Experimental results

## SrF2 (for F)
Measured results
interstitial migration energy: 24 kcal/mol